Values from experiment

C (1s, for C) | measured | core-level binding energy 285 eV
Tb (3d3/2, for Tb) | measured | core-level binding energy 1278.8 eV
Ti0.905V0.095 (α, 2p3/2, oxide layer removed, for Ti) | measured | core-level binding energy 454.1 eV
C (graphite, C 1s, for C) | measured | core-level binding energy 284.3 eV